Laboratory data

Experiments find that Te (approximate, calibration point) has a transition pressure of 4 GPa.

Experiments find that Fe (α (bcc), to hexagonal ε) has a transition pressure of 12 GPa.

Experiment gives Y (P63/mmc, dhcp, to fcc) a transition pressure of 39 GPa.

Experiment gives H2O (ice VI, to ice VII, at triple point with liquid, 354.75 K) a transition pressure of 2.21 GPa.

Experiment gives Se (bco, to beta-Po structure) a transition pressure of 60 GPa.

Experiment gives SrTe (Fm-3m, B1, to B2 (CsCl type)) a transition pressure of 12 GPa.

Experiment gives KCl (high-pressure phase, back to low-pressure phase, on decompression, hydrostatic) a transition pressure of 1.66 GPa.

Experiments find that Se (trigonal (Se-I), to Se-II) has a transition pressure of 14 GPa.

Experiments find that ZrO2 (P21/c, monoclinic (baddeleyite), to orthorhombic Pbca, approximate, depends on crystallite size) has a transition pressure of 3 GPa.

Experiment gives Na (to oP8, 300 K) a transition pressure of 119 GPa.

Experiments find that NaClO3 (II, to IV, 443 K) has a transition pressure of 2.415 GPa.

Experiments find that HfO2 (monoclinic, to first high-pressure orthorhombic phase) has a transition pressure of 5 GPa.